## SO3 (β, melts with depolymerisation)
Measured results
melting point: 32.5 °C

## W2C (β)
Measured results
melting point: 2785 °C